Experimental results

As measured, NaCl (373 K) is found to have a thermal conductivity of 5.4 W/(m K).

As measured, MgO (373 K) is found to have a thermal conductivity of 37.7 W/(m K).

As measured, W is found to have a thermal conductivity of 173 W/(m K).

As measured, ThO2 (film, cross-plane, 0.174-0.396 um film on sapphire) is found to have a thermal conductivity of 0.67 W/(m K).